HfO2 (amorphous, film, approximate value) by measurement -> band gap 6.0 eV
AlSb (F-43m, zincblende, indirect, excitonic gap, modulation spectroscopy, 300 K) by measurement -> band gap 1.61 eV
CdTe by measurement -> band gap 1.48 eV
ZnO (P63mc, wurtzite, 300 K) by measurement -> band gap 3.34 eV